Laboratory data

formula, source, refractive index
NaF (at 9900 nm), experimental, 1.2
"FeSi2 (film, at 400 nm, defect CsCl, metallic phase, epitaxial on Si)", experimental, 3.1